Measured properties

BaFe2Se3 (for Fe, 300 K) | lab-measured | quadrupole splitting 0.71 mm/s